{"formula": "U (α)", "source": "experimental", "elastic constant C55 [GPa]": 73.4}
{"formula": "Mg1.86Fe0.14SiO4 (olivine, 298 K)", "source": "experimental", "elastic constant C55 [GPa]": 78.1}
{"formula": "(NH4)2BeF4 (220 K)", "source": "experimental", "elastic constant C55 [GPa]": 6.15}
{"formula": "Mg1.84Fe0.16SiO4 (olivine, 298 K)", "source": "experimental", "elastic constant C55 [GPa]": 78.3}
{"formula": "(NH4)2SO4 (293 K)", "source": "experimental", "elastic constant C55 [GPa]": 7.17}
{"formula": "Li2GeO3 (orthorhombic, 293 K)", "source": "experimental", "elastic constant C55 [GPa]": 50}
{"formula": "U (orthorhombic, 293 K)", "source": "experimental", "elastic constant C55 [GPa]": 73.79}
{"formula": "(NH4)2BeF4 (260 K)", "source": "experimental", "elastic constant C55 [GPa]": 6.61}
{"formula": "MgSiO3 (enstatite (orthorhombic pyroxene), 298 K)", "source": "experimental", "elastic constant C55 [GPa]": 75.9}
{"formula": "Ni2SiO4 (olivine, 298 K)", "source": "experimental", "elastic constant C55 [GPa]": 87}
{"formula": "Cd (hexagonal, 300 K)", "source": "experimental", "elastic constant C55 [GPa]": 19.85}
{"formula": "CaAl2Si2O8 (anorthite, 298 K)", "source": "experimental", "elastic constant C55 [GPa]": 40}